By experiment, one obtains for Sc2O3 (cubic, 298 K) a density of 3.864 g/cm³.

By experiment, one obtains for Ca6(Si2O7)(OH)6 (P3, jaffeite, X-ray density) a density of 2.593 g/cm³.

By experiment, one obtains for Ca3Fe2(SiO4)3 (Ia-3d, andradite garnet, natural gemstone) a density of 3.85 g/cm³.

By experiment, one obtains for Mg3BeAl8O16 (taaffeite, natural gemstone 1) a density of 3.613 g/cm³.

Measurements on Mn2O3 yield a density of 4.8 g/cm³.

Measurements on GaI3 (monoclinic, 298 K) yield a density of 4.5 g/cm³.

Measurements on Bi2O3 (296.45 K) yield a density of 9.33 g/cm³.

Measurements on Na2CaAl4Si10O28(H2O)20 (faujasite, specific gravity of mineral) yield a density of 1.92 g/cm³.

Measurements on SrPd2 (Fd-3m, Cu2Mg type (C15)) yield a density of 8.474 g/cm³.

Measurements on Ca (fc cubic, 293 K) yield a density of 1.55 g/cm³.

By experiment, one obtains for Ne (Fm-3m, fcc) a density of 1.444 g/cm³.

By experiment, one obtains for AgSbTe2 (actual composition may be Ag19Sb29Te52) a density of 7.12 g/cm³.

Measurements on Li2MoO3 (α, cubic, X-ray density) yield a density of 4.89 g/cm³.

Measurements on Zn(OH)2 (288 to 298 K) yield a density of 3.05 g/cm³.

By experiment, one obtains for Si3N4 (β, whisker) a density of 3.2 g/cm³.

Measurements on Na2Ca(SO4)2 (C2/c, glauberite, calculated from unit cell) yield a density of 2.78 g/cm³.

Measurements on Si3N4 (ceramic, engine ceramic) yield a density of 3.2 g/cm³.

Measurements on Bi4Ti3O12 (orthorhombic crystals, 298 K) yield a density of 7.85 g/cm³.

Measurements on Ti (hexagonal, 298 K) yield a density of 4.507 g/cm³.

By experiment, one obtains for Cd (hexagonal, 298 K) a density of 8.637 g/cm³.

Measurements on Ce2(SO4)3(H2O)8 (triclinic, 290 K) yield a density of 2.886 g/cm³.

By experiment, one obtains for LiIO3 (P63, α) a density of 4.488 g/cm³.

By experiment, one obtains for Ca8(B6O11)3Cl4(H2O)4 (hilgardite, calculated from X-ray cell) a density of 2.65 g/cm³.

By experiment, one obtains for NaAlSi2O6(H2O) (analcite, approximate) a density of 2.25 g/cm³.

By experiment, one obtains for Ni0.302Zn0.698Fe1.51Al0.49O4 (Fd-3m, ceramic, spinel, X-ray density) a density of 5.25 g/cm³.

By experiment, one obtains for Pt2FeCu (tulameenite, calculated from X-ray cell) a density of 15.62 g/cm³.

Measurements on MoI2 (298 K) yield a density of 5.278 g/cm³.

Measurements on PbAgSb3S6 (andorite, specific gravity, natural mineral from Felsöbanya) yield a density of 5.341 g/cm³.

By experiment, one obtains for VOSO4(H2O)6 (stanleyite) a density of 1.95 g/cm³.

By experiment, one obtains for Pu2O3 (β, hexagonal, theoretical (X-ray) density) a density of 11.47 g/cm³.

Measurements on Co3(AsO4)2(H2O)8 (erythrite) yield a density of 3.07 g/cm³.

By experiment, one obtains for BaZrO3 a density of 6.26 g/cm³.